Experimental results

formula	unit cell (lab-measured)
NH4N3 (orthorhombic)	a = 8.93 Å, b = 8.64 Å, c = 3.8 Å
NiLi(PO3)3	a = 8.473 Å, b = 8.55 Å, c = 8.295 Å
YGaO3 (orthorhombic)	a = 5.257 Å, b = 5.536 Å, c = 7.533 Å
Mn2SiO4 (tephroite)	a = 6.22 Å, b = 4.86 Å, c = 10.62 Å
TiAl2 (I41/amd, η, HfGa2 type)	a = 3.971 Å
Ag42.5Ga42.5Yb15 (1/1 approximant, Tsai-type)	a = 14.707 Å
TlLuSe2 (R-3m, α-NaFeO2 type)	a = 4.11 Å, c = 23.22 Å
PbFe3(AsO4)(SO4)(OH)6 (R-3m, beudantite)	a = 7.32 Å, c = 17.02 Å
Hf (Im-3m, β (bcc), 2073 K)	a = 3.615 Å
CoPt (P4/mmm, L1_0, face-centred tetragonal cell, Z = 2)	a = 3.77 Å, c = 3.7 Å
MoO3 (orthorhombic, Pbnm setting)	a = 3.963 Å, b = 13.855 Å, c = 3.696 Å
PuF4 (ZrF4 type)	a = 12.62 Å, b = 10.57 Å, c = 8.28 Å